Reported measurements

compound, source, melting point [°C]
NiB, measured, 1035